composition & method & hyperfine field [kOe] \\
\hline
Ni (for Ni, 295 K) & experiment & 69 \\
LaFeO3 (for Fe) & experiment & 564 \\
La0.8Sr0.2FeO3 (powder, Fe3+ sextet, 40% abundance, for Fe, 150 K) & experiment & 535 \\
Cu2FeSnS4 (tetragonal, for Fe, 4.2 K) & experiment & 205 \\
Fe2O3 (R-3c, hematite, for Fe, 300 K) & experiment & 516 \\
Co2MnSn (Fm-3m, L21, dilute 57Fe impurity on Co site, from 57Co doping; field negative, for Fe) & experiment & 115 \\
UOTe (for Te, 78 K) & experiment & 100 \\
Ni (dilute Mn impurity in host, for Mn) & experiment & 328 \\